Values from experiment

| composition | Debye temperature [K], experimental |
|---|---|
| MgO (Fm-3m, periclase, elastic) | 946 |
| Sr8Ga16Si30 (clathrate type-I, calorimetric) | 370 |
| Mn (cubic, mean value) | 400 |
| TaC0.83 (Fm-3m, B1 (NaCl type), calorimetric) | 434 |
| Zn (Debye-function fit to heat capacity data, calorimetric) | 235 |
| Cs | 38 |
| C (Fd-3m, diamond, effective, at 0 K, calorimetric, 0 K) | 2220 |
| AgBr (from elastic constants, elastic) | 136 |